Laboratory data

## OsSb2 (loellingite)
Measured results
unit cell: c = 3.211 Å

## Te (P3121, polycrystal, trigonal, minority phase in sintered SnTe pellet)
Measured results
unit cell: a = 4.484 Å, c = 5.955 Å

## Cs6Mo24Se26 (R-3)
Measured results
unit cell: a = 9.639 Å, c = 51.63 Å

## GaN (film, free-standing HVPE layer)
Measured results
unit cell: a = 3.189 Å, c = 5.185 Å

## KNa2AuO2
Measured results
unit cell: a = 10.256 Å, b = 5.472 Å, c = 4 Å

## Zr3Al2 (P42/mnm, Zr3Al2 type)
Measured results
unit cell: a = 7.63 Å, c = 6.998 Å

## TiRh3 (Pm-3m, AuCu3 type, alloys with 73 to 80 at.% Rh)
Measured results
unit cell: a = 3.823 Å

## Ti5O9 (β, triclinic, primitive cell, 298 K)
Measured results
unit cell: a = 5.569 Å, b = 7.12 Å, c = 8.865 Å

## Cu6Sn5 (η, near B8, superstructure cell)
Measured results
unit cell: a = 20.95 Å, c = 25.43 Å

## LuMnO3 (orthorhombic perovskite)
Measured results
unit cell: a = 5.198 Å, b = 5.788 Å, c = 7.297 Å

## Xe (Fm-3m, fcc, solid, below -111.76 C)
Measured results
unit cell: a = 6.35 Å

## As4Se4 (monoclinic)
Measured results
unit cell: a = 9.552 Å, b = 13.801 Å, c = 6.719 Å

## Na0.68TiSe2
Measured results
unit cell: a = 3.593 Å

## Ti2SnC (MAX phase)
Measured results
unit cell: a = 3.16 Å, c = 13.67 Å

## Sb2S2.55Se0.45
Measured results
unit cell: a = 11.421 Å, b = 3.857 Å, c = 11.297 Å

## Rb2PbCl6 (Fm-3m, K2PtCl6 type (J1_1))
Measured results
unit cell: a = 10.22 Å